KNaCaTh(Si8O20) (tetragonal, along c, 1173 K) | lab-measured | linear thermal expansion coefficient 10.6 10⁻⁶/K
Hf (P63/mmc, hcp, cold worked, 293 to 700 K) | lab-measured | linear thermal expansion coefficient 5.898 10⁻⁶/K
KNaCaTh(Si8O20) (tetragonal, along a, 573 K) | lab-measured | linear thermal expansion coefficient 3 10⁻⁶/K
Al (conductor material) | lab-measured | linear thermal expansion coefficient 24 10⁻⁶/K
TiC (Fm-3m, NaCl type, 298 to 1773 K) | lab-measured | linear thermal expansion coefficient 9.5 10⁻⁶/K
CaB6 (Pm-3m, CaB6 type) | lab-measured | linear thermal expansion coefficient 6.48 10⁻⁶/K
PbMoO4 (I41/a, along c) | lab-measured | linear thermal expansion coefficient 25 10⁻⁶/K
Mn3Zn0.6Ge0.4N (Pm-3m, ceramic, antiperovskite, average over 105 K wide negative-expansion range, 54 nm crystallites) | lab-measured | linear thermal expansion coefficient -13.5 10⁻⁶/K
NH4Br (CsCl structure, 298 K) | lab-measured | linear thermal expansion coefficient 57.9 10⁻⁶/K
SiC (4H) | lab-measured | linear thermal expansion coefficient 4 10⁻⁶/K
KCl (500 K) | lab-measured | linear thermal expansion coefficient 44.4 10⁻⁶/K
ThC (Fm-3m, rock salt) | lab-measured | linear thermal expansion coefficient 6.48 10⁻⁶/K
LiNbO3 (along c) | lab-measured | linear thermal expansion coefficient 7.5 10⁻⁶/K
La2Mo2O9 (α (monoclinic)) | lab-measured | linear thermal expansion coefficient 14.7 10⁻⁶/K
WC (1273 K) | lab-measured | linear thermal expansion coefficient 5.4 10⁻⁶/K
NiAl (Pm-3m) | lab-measured | linear thermal expansion coefficient 11.9 10⁻⁶/K